By experiment, one obtains for Ga (Cmce, α-Ga, 298 K) a heat capacity of 26.15 J/(mol K).
Measurements on Al22.667O28N4 (ALON, typical composition x = 1, 300 K) yield a heat capacity of 858 J/(mol K).
Measurements on Ni (mean over 20 to 100 C, 293 to 373 K) yield a heat capacity of 26.1 J/(mol K).
Measurements on Fe (99.97% pure, 293 K) yield a heat capacity of 25.12 J/(mol K).
Measurements on GeTe (298 K) yield a heat capacity of 49.8 J/(mol K).
Measurements on Ta (298 K) yield a heat capacity of 25.29 J/(mol K).
Measurements on Be2SiO4 (phenakite, 298 K) yield a heat capacity of 95.8 J/(mol K).
Measurements on Ni0.95Se (298.15 K) yield a heat capacity of 50.21 J/(mol K).
Measurements on Cu (298 K) yield a heat capacity of 24.05 J/(mol K).
Measurements on Rb (Im-3m, A2, 298 K) yield a heat capacity of 30.88 J/(mol K).
By experiment, one obtains for Na2CO3(H2O)10 (298 K) a heat capacity of 537.1 J/(mol K).
By experiment, one obtains for Ni (mean over 15-100 C, 288 to 373 K) a heat capacity of 26.79 J/(mol K).
By experiment, one obtains for V5Si3 (298.15 K) a heat capacity of 171.12 J/(mol K).
Measurements on As2Se3 (P21/c, monoclinic, 298.15 K) yield a heat capacity of 121.4 J/(mol K).
Measurements on CaCO3 yield a heat capacity of 86 J/(mol K).
Measurements on MnCl2 yield a heat capacity of 75.06 J/(mol K).